Researchers measured SeF3NbF6 (Se2 site, short bond, for Se-F) and found that its bond length is 1.73 Å. When CaCu5 (P6/mmm, CaCu5 type, 6 Cu in same plane as Ca, for Ca-Cu) is measured, the bond length is 2.94 Å. Researchers measured TiS3 (P21/m, ZrSe3 type, variant B, S2 pair, for S-S) and found that its bond length is 2.038 Å. Researchers measured Nd0.7Ca0.3Mn0.95Fe0.05O3 (Pnma, polycrystal, orthorhombic perovskite, mean over octahedron, for Mn-O) and found that its bond length is 1.965 Å. Researchers measured Cr (Im-3m, α, bcc, for Cr-Cr, 298 K) and found that its bond length is 2.49 Å. Researchers measured Y2O3 (Tl2O3 type, for Y-O) and found that its bond length is 2.25 Å. When CuO (shorter of two Cu-O distances, for Cu-O) is measured, the bond length is 1.95 Å. When CaFe12(OH)12(H2O)4(PO4)8 (C2/c, dufrenite, shortest, Ca-O(12), for Ca-O) is measured, the bond length is 2.32 Å.